Values from experiment

[experimental] PbF2 (at 11000 nm): refractive index = 1.6
[experimental] SiO2 (at 575 nm, α-quartz, unimplanted): refractive index = 1.545
[experimental] NaCl (Fm-3m, at 72000 nm, rock salt): refractive index = 3.8
[experimental] Ca5H2(AsO4)4(H2O)9 (at 589 nm, ferrarisite): refractive index = 1.572
[experimental] InAs (at 1000 nm): refractive index = 3.63
[experimental] YFeO3 (at 569100 nm, orthoferrite, at 527 GHz, along b, 300 K): refractive index = 4.68
[experimental] MgF2 (at 560 nm, greatest principal value): refractive index = 1.39
[experimental] Ho2O3 (at 589 nm, B): refractive index = 2.03